PbCO3 (cerussite, from specific gravity) by measurement -> density 6.55 g/cm³
SiO2 (β-tridymite (middle, hexagonal), at the transition temperature) by measurement -> density 2.242 g/cm³